Experimental results

Q: What activation energy of diffusion has been measured for Ni (for Fe, 1478 to 1668 K)?
A: 269 kJ/mol.